Experimental results

Q: What density has been measured for Pu (γ, 508 K)?
A: 17.13 g/cm³.